(Ni0.857Co0.143)3(Al0.767Ti0.129Nb0.088Hf0.016) (powder, γ′, extracted from superalloy, simplified composition) | lab-measured | unit cell a = 3.59 Å
Hg2(SCN)2 (orthorhombic) | lab-measured | unit cell a = 15.71 Å, b = 6.43 Å, c = 6.38 Å